Experimental results

Researchers measured MgF2 (298 K) and found that its formation enthalpy is -1113 kJ/mol.
When ZnSe (cubic, 298 K) is measured, the formation enthalpy is -163.2 kJ/mol.
When Bi2Se3O9 (polycrystal, 298.15 K) is measured, the formation enthalpy is -1404.6 kJ/mol.
When KMg3AlSi3O10(OH)2 (phlogopite, 298 K) is measured, the formation enthalpy is -6219.4 kJ/mol.
When NaI (Fm-3m, rock salt (B1), 298 K) is measured, the formation enthalpy is -287.9 kJ/mol.
When ZnAl2O4 (298 K) is measured, the formation enthalpy is -2071 kJ/mol.
Researchers measured CsBr (298 K) and found that its formation enthalpy is -394.4 kJ/mol.
When CsCl (298 K) is measured, the formation enthalpy is -442 kJ/mol.
Researchers measured LiF (cubic) and found that its formation enthalpy is -616 kJ/mol.
When Ca2Al(AlSi3O10)(OH)2 (prehnite, 298 K) is measured, the formation enthalpy is -6203.2 kJ/mol.
Researchers measured H2O (P63/mmc, ice I (hexagonal), 273 K) and found that its formation enthalpy is -292.72 kJ/mol.
When PrO2 (298 K) is measured, the formation enthalpy is -958 kJ/mol.
When NOClO4 (solid) is measured, the formation enthalpy is -174.9 kJ/mol.
Researchers measured Fe5Si3 and found that its formation enthalpy is -244.8 kJ/mol.
When YCl3 (298 K) is measured, the formation enthalpy is -984 kJ/mol.
When SnTe (cubic) is measured, the formation enthalpy is -61 kJ/mol.
When NaVO3 (monoclinic) is measured, the formation enthalpy is -1145 kJ/mol.
When K2S (298 K) is measured, the formation enthalpy is -376.56 kJ/mol.
When H3BO3 (crystalline, 298 K) is measured, the formation enthalpy is -1094.3 kJ/mol.
Researchers measured B10H14 (crystalline, 298 K) and found that its formation enthalpy is -45.2 kJ/mol.
Researchers measured Mo3C2 and found that its formation enthalpy is -64 kJ/mol.
When MgAg (Pm-3m, B2) is measured, the formation enthalpy is -37.6 kJ/mol.
When TaCr2 (cubic, 298 K) is measured, the formation enthalpy is -27 kJ/mol.
When CaO (lime, 298 K) is measured, the formation enthalpy is -635.09 kJ/mol.
When Ra(IO3)2 (298 K) is measured, the formation enthalpy is -1026.8 kJ/mol.
When In(OH)3 (298 K) is measured, the formation enthalpy is -895.4 kJ/mol.
When CaAl2Si4O12(H2O)6 (chabazite, 298 K) is measured, the formation enthalpy is -7774 kJ/mol.
When NiCO3 is measured, the formation enthalpy is -664 kJ/mol.
When Na2SeO3 (298.15 K) is measured, the formation enthalpy is -959.62 kJ/mol.
Researchers measured WN and found that its formation enthalpy is -24 kJ/mol.
When Fe3Se4 (γ, 298.15 K) is measured, the formation enthalpy is -212.1 kJ/mol.
When SnO (298 K) is measured, the formation enthalpy is -280.7 kJ/mol.